CdTe (direct, optical) | experimental | band gap 1.48 eV
GaN (direct, 300 K) | experimental | band gap 3.43 eV